In the laboratory, Cu (for O, 1073 to 1303 K) shows a diffusion prefactor D0 of 0.018 cm²/s.
In the laboratory, Fe (Im-3m, α, for H, 473 to 1173 K) shows a diffusion prefactor D0 of 0.00078 cm²/s.
In the laboratory, Fe3O4 (magnetite, self-diffusion, for Fe, 1173 to 1473 K) shows a diffusion prefactor D0 of 0.00035 cm²/s.
In the laboratory, InP (self-diffusion, for P) shows a diffusion prefactor D0 of 7e+10 cm²/s.